{"formula": "NiSe2 (298 K)", "source": "experimental", "formation enthalpy [kcal/mol]": -26}
{"formula": "USi3 (298 K)", "source": "experimental", "formation enthalpy [kcal/mol]": -31.2}
{"formula": "Cs2CrO4 (298 K)", "source": "experimental", "formation enthalpy [kcal/mol]": -341.57}
{"formula": "BeF2 (α, 298 K)", "source": "experimental", "formation enthalpy [kcal/mol]": -245.4}
{"formula": "CaF2 (Fm-3m, fluorite, 298 K)", "source": "experimental", "formation enthalpy [kcal/mol]": -290.2}
{"formula": "TiCl2 (CdI2 type, 298 K)", "source": "experimental", "formation enthalpy [kcal/mol]": -123.2}
{"formula": "InN (298 K)", "source": "experimental", "formation enthalpy [kcal/mol]": -4.8}
{"formula": "PbO", "source": "experimental", "formation enthalpy [kcal/mol]": -50.3}
{"formula": "Cr2O3(H2O)2 (298 K)", "source": "experimental", "formation enthalpy [kcal/mol]": -439}
{"formula": "SbF3", "source": "experimental", "formation enthalpy [kcal/mol]": -216.5}
{"formula": "Ag2CrO4 (298 K)", "source": "experimental", "formation enthalpy [kcal/mol]": -176.2}
{"formula": "USi2 (298 K)", "source": "experimental", "formation enthalpy [kcal/mol]": -30.6}
{"formula": "NiAl (298 K)", "source": "experimental", "formation enthalpy [kcal/mol]": -28.1}
{"formula": "PbO2 (plattnerite)", "source": "experimental", "formation enthalpy [kcal/mol]": -66.21}
{"formula": "CsO2 (298 K)", "source": "experimental", "formation enthalpy [kcal/mol]": -68.4}
{"formula": "Mn3O4 (spinel, 298 K)", "source": "experimental", "formation enthalpy [kcal/mol]": -331.4}